CoPS is a narrow-gap material. Its band gap is around 0.4 eV.

P3Pd7 has a band gap of 0 eV. It is a metal.

For Rb4Pb(PSe4)2, the band gap is about 2.22 eV.

The band gap of LaRu2P2 is 0 eV, as it is metallic.